Values from experiment

[experimental] C (graphite, conductivity, HOPG, in the basal plane, 298 K): resistivity = 38.5 μΩ cm
[experimental] Ni0.7795Fe0.1489Cu0.0468Mo0.0248: resistivity = 60 μΩ cm
[experimental] Ni: resistivity = 7.5 μΩ cm
[experimental] Sn (300 K): resistivity = 12.4 μΩ cm
[experimental] Hf (293 K): resistivity = 35.1 μΩ cm
[experimental] Sr4V3O9.60 (polycrystal, layered perovskite, tetragonal, sintered polycrystal, slight upturn below 100 K, 300 K): resistivity = 1400 μΩ cm
[experimental] Zn (P63/mmc, hcp, in the basal plane): resistivity = 5.38 μΩ cm
[experimental] Pt (near room temperature, 298 K): resistivity = 9.85 μΩ cm
[experimental] Mn (β, approximate, retained by quenching, 295 K): resistivity = 90 μΩ cm
[experimental] Al65Cu20Ru15 (icosahedral quasicrystal, electrical conductivity, 298 K): resistivity = 4000 μΩ cm
[experimental] AuMn (at the Néel temperature, includes spin-disorder scattering, 500 K): resistivity = 61 μΩ cm
[experimental] Ni0.776Fe0.224 (78.5 wt% Ni permalloy): resistivity = 16 μΩ cm
[experimental] Bi: resistivity = 118 μΩ cm
[experimental] Nb (bcc, 298 K): resistivity = 14 μΩ cm
[experimental] Zr (P63/mmc, polycrystal, hcp, commercially pure grade 702, may contain Hf, 293 K): resistivity = 39.7 μΩ cm
[experimental] Pt (1273 K): resistivity = 43 μΩ cm
[experimental] Tl (273 K): resistivity = 14.9 μΩ cm
[experimental] Mo (293 K): resistivity = 5.53 μΩ cm
[experimental] Co2Si (film): resistivity = 100 μΩ cm
[experimental] Sn (298 K): resistivity = 11.2 μΩ cm
[experimental] Sb (metallic): resistivity = 40 μΩ cm
[experimental] TiSi2 (Fddd, C54, approximate): resistivity = 15 μΩ cm
[experimental] Gd72Au28 (amorphous, film, 4.2 K): resistivity = 105 μΩ cm
[experimental] Au: resistivity = 2.15 μΩ cm
[experimental] Pt0.552Rh0.448 (polycrystal, 30 wt% Rh, annealed wire, 293 K): resistivity = 18.9 μΩ cm
[experimental] Ag (293 K): resistivity = 1.62 μΩ cm
[experimental] Cu (polycrystal, electrodeposited, fluoborate bath, after annealing): resistivity = 1.7 μΩ cm
[experimental] NiSi2 (cubic): resistivity = 34 μΩ cm
[experimental] W (nominal value, reference material for 4-3000 K): resistivity = 5 μΩ cm
[experimental] YC2: resistivity = 30 μΩ cm
[experimental] Mo2Ti2AlC3 (polycrystal, electrical conductivity, 99% dense, 300 K): resistivity = 244 μΩ cm
[experimental] Cs (conductivity, solid, 83 K): resistivity = 4.29 μΩ cm